Values from experiment

Q: What heat capacity has been measured for TiAl (298 K)?
A: 49 J/(mol K).

Q: What heat capacity has been measured for Pd (Fm-3m, fcc, 298 K)?
A: 26 J/(mol K).

Q: What heat capacity has been measured for Cr2(SO4)3 (298 K)?
A: 303 J/(mol K).

Q: What heat capacity has been measured for Cu (291.3 K)?
A: 24 J/(mol K).

Task: give the experimental result for Bi2S3.
Answer: heat capacity 129 J/(mol K)

Task: give the experimental result for Ag3Al (288 to 373 K).
Answer: heat capacity 102 J/(mol K)

Q: What heat capacity has been measured for Na (298 K)?
A: 28 J/(mol K).

Q: What heat capacity has been measured for Al2SiO5 (Pnma, sillimanite, 296.5 K)?
A: 122 J/(mol K).

Q: What heat capacity has been measured for Sb (R-3m, A7)?
A: 25 J/(mol K).

Task: give the experimental result for MgF2 (sellaite, 298 K).
Answer: heat capacity 62 J/(mol K)

Task: give the experimental result for Sr (298 K).
Answer: heat capacity 26 J/(mol K)

Task: give the experimental result for CaCO3 (Pnma, aragonite, 298 K).
Answer: heat capacity 82 J/(mol K)

Task: give the experimental result for Fe (293 K).
Answer: heat capacity 27 J/(mol K)

Task: give the experimental result for PuP (293 K).
Answer: heat capacity 63 J/(mol K)

Task: give the experimental result for Cd.
Answer: heat capacity 26 J/(mol K)

Task: give the experimental result for GaAs (zincblende, 300 K).
Answer: heat capacity 51 J/(mol K)